Reported measurements

According to lab measurements, Co(OH)2 (P-3m1, β, C6 type) has a density of 3.81 g/cm³.